- Bi2S2.85Cl0.15 (polycrystal, 1.8e+19 carriers per cm³, n-type, textured, perpendicular to pressing direction, Hall, 298 K): electron mobility (experimental) 14 cm²/(V s)
- ZnS (F-43m, zinc blende, maximum, heavily doped with Al or I, Hall, 180 K): electron mobility (experimental) 300 cm²/(V s)
- Ga (metal, from conductivity times Hall coefficient, Hall): electron mobility (experimental) 3.6 cm²/(V s)
- InSb (approximate value, 298 K): electron mobility (experimental) 65000 cm²/(V s)
- TaAs (Hall, 10 K): electron mobility (experimental) 180000 cm²/(V s)
- In2O3 (film, 4.2e+17 carriers per cm³, undoped, sol-gel film): electron mobility (experimental) 9 cm²/(V s)
- Si (doped with 1e19 B per cm3, minority carriers, 300 K): electron mobility (experimental) 100 cm²/(V s)
- GaAs (1e+17 carriers per cm³, low field, doping density 1e17 cm-3, 300 K): electron mobility (experimental) 3500 cm²/(V s)
- BaTiO3 (from fit to measured Hall data, Hall, 1273 K): electron mobility (experimental) 0.15 cm²/(V s)
- VC0.7 (Hall, 298 K): electron mobility (experimental) 0.99 cm²/(V s)
- Si (film, 7.8e+20 carriers per cm³, phosphorus-doped polycrystalline PECVD film, Hall): electron mobility (experimental) 16.53 cm²/(V s)
- Mg2Sn0.733Ge0.132Si0.12Sb0.015 (polycrystal, 2e+20 carriers per cm³, n-type, Sb-doped, hot-pressed, Hall): electron mobility (experimental) 67 cm²/(V s)
- ZnO (film, 1.5e+19 carriers per cm³, n-type, Li-implanted at 50 keV, annealed at 650 °C, Hall, 298 K): electron mobility (experimental) 21 cm²/(V s)
- Cs3Sb: electron mobility (experimental) 500 cm²/(V s)
- GaAs (F-43m, zincblende, n-type, approximate): electron mobility (experimental) 8500 cm²/(V s)
- GaAs (6.8e+17 carriers per cm³, n-type, Sn-doped, melt-grown, Hall, 298 K): electron mobility (experimental) 1800 cm²/(V s)
- C (monolayer, graphene, approximate value, in the basal plane): electron mobility (experimental) 20000 cm²/(V s)
- ZnO (film, 3.2e+17 carriers per cm³, n-type, grown at 25 mTorr oxygen on sapphire, Hall, 300 K): electron mobility (experimental) 8.71 cm²/(V s)
- CdS (film, 4e+18 carriers per cm³, In-doped, magnetron sputtered): electron mobility (experimental) 14 cm²/(V s)
- Cd3P2: electron mobility (experimental) 3000 cm²/(V s)
- Si (doped, resistivity 0.09 ohm cm): electron mobility (experimental) 700 cm²/(V s)
- Sb2Se3 (film, weakly p-type): electron mobility (experimental) 10 cm²/(V s)
- Ga2O3 (film, β, heavily Si-doped, homoepitaxial (010) PLD film, 298 K): electron mobility (experimental) 26.5 cm²/(V s)
- CsPbI3 (1D perovskite): electron mobility (experimental) 44.3 cm²/(V s)
- GaN (film, n-type, on sapphire with 20 nm GaN buffer, Hall, 70 K): electron mobility (experimental) 3000 cm²/(V s)
- ZnO (film, 2.3e+18 carriers per cm³, n-type, PLD film on sapphire, deposited at 550 C, in the basal plane, Hall, 300 K): electron mobility (experimental) 13.3 cm²/(V s)
- C (2.5e+18 carriers per cm³, graphite, majority carriers, natural single crystal, in the basal plane, 77 K): electron mobility (experimental) 48600 cm²/(V s)
- C (diamond, approximate): electron mobility (experimental) 2100 cm²/(V s)
- HgS (cinnabar, natural crystal, maximum value, in the basal plane, 77 K): electron mobility (experimental) 49 cm²/(V s)
- Sn (alpha, 286 K): electron mobility (experimental) 2500 cm²/(V s)
- SiC (P63mc, 6H, low doping, along c, 298 K): electron mobility (experimental) 100 cm²/(V s)
- ZnO (film, 7.5e+17 carriers per cm³, n-type, c-axis-oriented epitaxial film on sapphire, in the basal plane, Hall, 300 K): electron mobility (experimental) 9.15 cm²/(V s)